Values from experiment

By experiment, one obtains for Al(OH)3 (powder, pigment, from specific gravity) a density of 2.45 g/cm³.
By experiment, one obtains for Mn2GeO4 (Pbam, powder, δ, Sr2PbO4 type) a density of 5.69 g/cm³.
Measurements on KPdPO4 (cubic) yield a density of 3.49 g/cm³.
Measurements on Ru (film, hexagonal, 57.5 nm polycrystalline film, atomic layer deposition) yield a density of 12.3 g/cm³.
Measurements on Zn4Be3Si3O12S (genthelvite, specific gravity of natural mineral) yield a density of 3.6 g/cm³.
By experiment, one obtains for Sb2O3 (specific gravity, commercial pigment or extender grade) a density of 5.5 g/cm³.
Measurements on Ca2SiO4 (P21/c, larnite (β), measured specific gravity) yield a density of 3.28 g/cm³.
Measurements on YB6 (cubic) yield a density of 3.7 g/cm³.
Measurements on Ti (polycrystal, >99% pure, annealed, 298 K) yield a density of 4.51 g/cm³.
Measurements on CuSe (klockmannite, 298 K) yield a density of 6.122 g/cm³.
By experiment, one obtains for Mg2SiO4 (Pnma, forsterite, printed as specific gravity) a density of 3.27 g/cm³.
By experiment, one obtains for Si3N4 (β) a density of 3.19 g/cm³.
By experiment, one obtains for CO2 (dry ice) a density of 1.563 g/cm³.
Measurements on MnWO4 (P2/c, huebnerite) yield a density of 7.12 g/cm³.
Measurements on ZnAl2S4 (P63mc, wurtzite, calculated from lattice parameters) yield a density of 2.727 g/cm³.
Measurements on ZnSiP2 (I-42d, chalcopyrite) yield a density of 3.35 g/cm³.
Measurements on CaBr2 yield a density of 3.32 g/cm³.
Measurements on PrH3 (fcc) yield a density of 5.81 g/cm³.
By experiment, one obtains for Na2CO3 (printed as specific gravity) a density of 2.533 g/cm³.
Measurements on Mg0.9849Li0.0151 (hexagonal, 298 K) yield a density of 1.7204 g/cm³.
By experiment, one obtains for Zn7Al4(SiO4)6(OH)2(H2O)9 (zinalsite) a density of 3.007 g/cm³.
By experiment, one obtains for CuSnCrS4 (cubic, calculated from lattice parameter) a density of 4.587 g/cm³.
By experiment, one obtains for RbI a density of 3.6 g/cm³.
Measurements on InAs0.91Sb0.09 (F-43m, film, zincblende, X-ray density, 298 K) yield a density of 5.729 g/cm³.